- LiFePO4 (Pnma, at 589 nm, triphylite, least principal value): refractive index (measured) 1.7
- Al(OH)3 (at 589 nm, nordstrandite, least principal value): refractive index (measured) 1.6
- Al2O3 (at 700 nm, α, ruby, 0.05% Cr-doped, in the basal plane, 298 K): refractive index (measured) 1.8
- BaF2 (at 767.8 nm, 288 K): refractive index (measured) 1.5